Laboratory data

MnO (manganosite) was studied experimentally, and its density equals 5.364 g/cm³.
As measured, Cd4GeS6 (monoclinic) is found to have a density of 4.7 g/cm³.
As measured, In4(P2S6)3 (monoclinic, low-temperature, calculated from X-ray cell) is found to have a density of 3.237 g/cm³.
As measured, Rh is found to have a density of 12.48 g/cm³.
NH4MnO4 (orthorhombic) was studied experimentally, and its density equals 2.29 g/cm³.
Pb3(AsO4)2 (P63/m, hexagonal H5_7 type) was studied experimentally, and its density equals 7.3 g/cm³.
As measured, Na2B18Se16 (P-3, x-ray density, 298 K) is found to have a density of 3.354 g/cm³.
Cu (oxygen-free copper, commercial sheet) was studied experimentally, and its density equals 8.9 g/cm³.